Measured properties

When C (graphite, calorimetric) is measured, the Debye temperature is 420 K.
Researchers measured KBr (elastic) and found that its Debye temperature is 170 K.
When Co (from heat capacity near T = half theta, calorimetric) is measured, the Debye temperature is 440 K.
Researchers measured U (orthorhombic (α), calorimetric, 298 K) and found that its Debye temperature is 300 K.